| composition | piezoelectric coefficient d11 [pC/N], measured |
|---|---|
| GaPO4 (low-quartz type) | 4.5 |
| SiO2 (quartz) | -2.12 |
| La3Ta0.5Ga5.5O14 (langasite type, 298 K) | 7.1 |
| SiO2 (quartz, longitudinal effect, typical sensor element) | 2.3 |
| La3Ga5SiO14 | 6.16 |
| SiO2 (quartz, right-handed quartz, 298 K) | -2.3 |
| WSe2 (film, effective, converse effect, CVD film) | 3.3 |
| Ca3TaGa3Si2O14 (langasite type, 298 K) | 4 |
| SiO2 (quartz, X-cut, thickness extensional) | 2.3 |
| SiO2 (α quartz, X-cut bar, longitudinal, approximate) | 2.25 |
| SiO2 (quartz, extrapolated to zero pressure) | -2.18 |
| Ca3NbGa3Si2O14 (langasite type, 298 K) | 4 |
| SiO2 (quartz, X-cut) | 2.31 |
| K2S2O6 | 1.4 |
| SiO2 (quartz) | -2.15 |